Researchers measured Co(ClO4)2(H2O)6 and found that its melting point is 153.4 °C.
Researchers measured N (solid) and found that its melting point is -209.87 °C.
When Cd3Tl16Se11 (congruent) is measured, the melting point is 408.3 °C.
When SmB66 is measured, the melting point is 2150 °C.
When Ag2HgI4 is measured, the melting point is 380 °C.
Researchers measured LaScO3 (orthorhombically distorted perovskite) and found that its melting point is 2390 °C.
Researchers measured GeH2Br2 and found that its melting point is -15 °C.
When (POCl3)(AsCl3) is measured, the melting point is -23.5 °C.
When CdCe2S4 (I-43d, Th3P4 type, congruent) is measured, the melting point is 1630 °C.
Researchers measured ZrCl4 (above 1 atm sublimation point) and found that its melting point is 437 °C.
When KFeCl4 is measured, the melting point is 249 °C.
Researchers measured PCl3 and found that its melting point is -94 °C.
When NH4Cl (solid, at 34.5 atm, sublimes at 1 atm) is measured, the melting point is 520 °C.
When HNO3 (solid) is measured, the melting point is -42 °C.
When LaGaO3 is measured, the melting point is 1720 °C.
Researchers measured MgAl2O4 (cubic) and found that its melting point is 2100 °C.
Researchers measured Pr (hexagonal) and found that its melting point is 935 °C.
When Li3PO4(H2O)12 (trigonal) is measured, the melting point is 100 °C.
Researchers measured ZnSe (cubic) and found that its melting point is 1520 °C.
When Ga2Y (congruent) is measured, the melting point is 1350 °C.
Researchers measured MnF2 and found that its melting point is 892 °C.
Researchers measured Sn3As2 (orthorhombic) and found that its melting point is 585 °C.
Researchers measured CaF2 (Yb-doped) and found that its melting point is 1418 °C.
When Be (hcp) is measured, the melting point is 1278 °C.
When Ni0.473Se0.527 (broad liquidus maximum of the NiSe phase, at 52.7 at.% Se) is measured, the melting point is 980 °C.
When MnS (cubic) is measured, the melting point is 1620 °C.
Researchers measured Dy2O3 (Mn2O3 type) and found that its melting point is 2340 °C.
When Li3HfF7 is measured, the melting point is 690 °C.
Researchers measured Ca2P2O7 and found that its melting point is 1353 °C.
When Pt (freezing point, IPTS-68 scale) is measured, the melting point is 1767.6 °C.
When CaLa2S4 (ceramic, described as glass-ceramic) is measured, the melting point is 1810 °C.
When Mn2P2O7 (C2/m) is measured, the melting point is 1196 °C.